Experimental results

- K0.44Na0.52Li0.04Nb0.84Ta0.1Sb0.06O3 (ceramic): piezoelectric coefficient d33 (experimental) 410 pC/N
- Pb(Zn0.33333Nb0.66667)0.92Ti0.08O3 (along [001], 298 K): piezoelectric coefficient d33 (experimental) 2500 pC/N
- CdS (hexagonal, 298 K): piezoelectric coefficient d33 (experimental) 10.32 pC/N
- (Bi0.5Na0.5TiO3)0.865(BaTiO3)0.06(Bi0.5Li0.5TiO3)0.075: piezoelectric coefficient d33 (experimental) 208 pC/N